Laboratory data

composition, source, density [g/cm³]
MgO (theoretical (fully dense) density), experimental, 3.585
"NaFe3(SO4)2(OH)6 (R3m, natrojarosite, natural mineral sample)", experimental, 3.18
LaGa0.92Sn0.08Sb2 (SmGaSb2 type), experimental, 6.82
Rb3BiCl6 (298 K), experimental, 3.24